Laboratory data

compound, source, unit cell
"Ca2Mg5Si8O22F2 (fluor-tremolite, tremolite type)", experimental, "a = 9.781 Å, b = 18.01 Å, c = 5.267 Å"
"AgNbO3 (orthorhombic perovskite, pseudocubic perovskite subcell, low-temperature phase)", experimental, "a = 3.91 Å, c = 3.94 Å"